Task: give the experimental result for Ni50.9Mn23.4Ga25.7 (298 K).
Answer: unit cell a = 5.8 Å

Task: give the experimental result for Ti3Sb (Pm-3n, A15).
Answer: unit cell a = 5.222 Å

Q: What unit cell has been measured for KB3H2O6 (P4/ncc)?
A: a = 11.348 Å, c = 15.917 Å.

Q: What unit cell has been measured for YbGaMgO4 (R-3m, (1,1)-type)?
A: a = 3.423 Å.

Q: What unit cell has been measured for Tl2AgBi(NO2)6?
A: a = 11.08 Å.

Q: What unit cell has been measured for Cu5.5TlS4 (I4/mmm)?
A: a = 3.936 Å, c = 24.183 Å.

Task: give the experimental result for CO (P63/mmc, β, 63 K).
Answer: unit cell a = 4.14 Å

Q: What unit cell has been measured for Ru(NH3)5N2Cl2 (cubic)?
A: a = 10.141 Å.